As measured, SrC2 is found to have a density of 3.19 g/cm³. CaMn4Si5O14(OH)2(H2O) (santaclaraite) was studied experimentally, and its density equals 3.31 g/cm³. C (pyrolytic graphite) was studied experimentally, and its density equals 2.3 g/cm³. Na2HAsO4(H2O)7 (P21/c) was studied experimentally, and its density equals 1.882 g/cm³. Ca3Al2(O4H4)3 (katoite (hydrogrossular)) was studied experimentally, and its density equals 2.52 g/cm³. As measured, ZrH2 (tetragonal) is found to have a density of 5.6 g/cm³. Rb2Ag2GeS4 (monoclinic, calculated from X-ray cell) was studied experimentally, and its density equals 4.159 g/cm³. Sb5O7I was studied experimentally, and its density equals 5.55 g/cm³. EuOCl was studied experimentally, and its density equals 6.42 g/cm³. As measured, SiC (moissanite) is found to have a density of 3.2 g/cm³. As measured, CsAuO (I-4, tetragonal, KAgO type) is found to have a density of 7.21 g/cm³. As measured, Na0.9K0.1Cl (X-ray density from lattice constant) is found to have a density of 2.1363 g/cm³. Li3Sb (Fm-3m, β) was studied experimentally, and its density equals 3.29 g/cm³. As measured, CuS (covellite) is found to have a density of 4.6 g/cm³. MoS2 (P63/mmc, molybdenite, calculated from X-ray cell) was studied experimentally, and its density equals 5.05 g/cm³. Pr2Pb(SiS4)2 (powder, X-ray density) was studied experimentally, and its density equals 4.299 g/cm³.